TlGaSn2Se6 is characterized by a band gap of 1.86 eV. The accepted value for the band gap of BaGa2SnSe6 is about 1.95 eV.